Measurements on ZrO2 (monoclinic, along c, 300 to 777 K) yield a linear thermal expansion coefficient of 13 10⁻⁶/K.
Measurements on SiC (β, 400 K) yield a linear thermal expansion coefficient of 3.62 10⁻⁶/K.